Laboratory data

BaO (polarized along [1-10], along [110], 293 K) by measurement -> transverse speed of sound 2.6 km/s